Table 8. Band gap of some solids
Material	Eg (eV)
lead telluride (PbTe)	0.31
palladium diselenide	0.4